Laboratory data

Experiment gives Ca3Fe2(SiO4)3 (Ia-3d, andradite) a Néel temperature of 11.5 K.
Experiment gives YbMnO3 a Néel temperature of 86 K.